Reported measurements

Task: give the experimental result for Cu3DyS3 (P-3, trigonal).
Answer: unit cell a = 3.881 Å, c = 6.366 Å

Task: give the experimental result for Ag0.88Ce3GeS7 (hexagonal).
Answer: unit cell a = 10.39 Å, c = 5.843 Å

Q: What unit cell has been measured for La0.743Fe2.74Co1.26Sb12 (Im-3, skutterudite)?
A: a = 9.097 Å.

Task: give the experimental result for YNiO3 (orthorhombic).
Answer: unit cell a = 5.178 Å, b = 5.516 Å, c = 7.419 Å

Task: give the experimental result for Tm2O2Te (powder, B-type, larger orthorhombic Cmcm cell, Z = 8).
Answer: unit cell a = 7.636 Å, b = 25.486 Å, c = 4.021 Å

Task: give the experimental result for Gd2O3 (cubic, precipitate in Ti alloy).
Answer: unit cell a = 10.812 Å

Task: give the experimental result for ZnS (10H).
Answer: unit cell a = 3.824 Å, c = 31.2 Å

Task: give the experimental result for CuMnO2 (crednerite).
Answer: unit cell a = 5.58 Å, b = 2.87 Å